Measured properties

| composition | resistivity [μΩ cm], experimental |
|---|---|
| Co62Fe4Ni4Si10B20 (amorphous) | 190 |
| Fe7.8Co39Ni31.2Si6B16 (amorphous, melt-spun wire) | 132 |
| CuAl2 (θ) | 8 |
| Ir (Fm-3m, fcc, 273 K) | 5 |